Laboratory data

LiY9(SiO4)6O2 (P63/m, apatite) | measured | unit cell a = 9.329 Å, c = 6.713 Å
AuBa2Y0.6Ca0.4Cu2O7 (powder, Au-1212, nominal composition, average cell without superstructure doubling) | measured | unit cell b = 3.842 Å
Na2PrO3 (Fm-3m, NaCl type (B1)) | measured | unit cell a = 4.84 Å
CoPS (pyrite-type derivative, tetragonal, along a, 298 K) | measured | unit cell a = 5.414 Å
CaO (Fm-3m, rock-salt, 298 K) | measured | unit cell a = 4.81 Å
La0.9Ba0.1Mn0.9Ti0.1O3 (orthorhombic perovskite, 293 K) | measured | unit cell a = 5.618 Å, b = 7.798 Å, c = 5.571 Å
NaAlSiO4 (high-temperature nepheline, orthorhombic) | measured | unit cell a = 10.2 Å, b = 17.6 Å, c = 8.5 Å
Gd (Im-3m, bcc, high-temperature phase, above 1235 C) | measured | unit cell a = 4.06 Å